Laboratory data

Experiment gives Tm2PdSi3 (for Tm) an effective paramagnetic moment of 7.3 μB.
Experiment gives U3As4 (for U) an effective paramagnetic moment of 2.94 μB.